Measured properties

Measurements on MnWO4 (powder, upper of two heat-capacity peaks; second at 12.57 K) yield a Néel temperature of 13.36 K.
Measurements on MnS (fcc Mn lattice) yield a Néel temperature of 160 K.
By experiment, one obtains for Ce2Rh0.7Co0.3Si3 (polycrystal, AlB2-derived hexagonal, change in slope of M/H at 5 kOe) a Néel temperature of 3 K.
By experiment, one obtains for MnSO4 (Cmcm, orthorhombic) a Néel temperature of 11 K.